Laboratory data

- Se: melting point (lab-measured) 217.4 °C
- Rb3Cd2Cl7 (incongruent): melting point (lab-measured) 448 °C
- TiO2 (rutile): melting point (lab-measured) 1912 °C
- TaNi3: melting point (lab-measured) 1504 °C